Reported measurements

compound, source, thermal conductivity [W/(m K)]
"KAlSi3O8 (polycrystal, orthoclase, 298 K)", experimental, 2.31
"Fe (Armco, 99.92% pure, 1073 K)", experimental, 29.075
"Al2O3 (R-3c, α, sapphire, 293 K)", experimental, 41.9
"Si3N4 (ceramic, β, perpendicular to hot-pressing direction, HIPed 2400 °C, 3.5 wt% Y2O3 additive, 298 K)", experimental, 102
SiC, experimental, 480
W (298 K), experimental, 165
"ZrNiSn0.95Sb0.05 (half-Heusler, approximate value; unclear whether total or lattice part, 298 K)", experimental, 16
Cr (1200 K), experimental, 61.9